Fe (Im-3m, alpha (bcc), 99.9+% purity) | experimental | Curie temperature 768 °C
Li0.5Fe2.5O4 (spinel) | experimental | Curie temperature 600 °C